Values from experiment

Co2SiO4 (Pnma, olivine, 298 K) by measurement -> heat capacity 134 J/(mol K)
Ni (commercially pure nickel, grade Ni200) by measurement -> heat capacity 27 J/(mol K)
Al2O3 (mean over range, 273 to 373 K) by measurement -> heat capacity 78 J/(mol K)
CrCl2 (298 K) by measurement -> heat capacity 70 J/(mol K)
Cu (Fm-3m, fcc, mean over 0 to 100 C, 273 to 373 K) by measurement -> heat capacity 24 J/(mol K)
BN (ceramic) by measurement -> heat capacity 19 J/(mol K)
Fe (273 K) by measurement -> heat capacity 24 J/(mol K)
U (298 K) by measurement -> heat capacity 27 J/(mol K)
BiAsO4 (298.15 K) by measurement -> heat capacity 121 J/(mol K)
Pb0.357In0.643 (50 wt% In alloy, 300 K) by measurement -> heat capacity 29 J/(mol K)
P by measurement -> heat capacity 23 J/(mol K)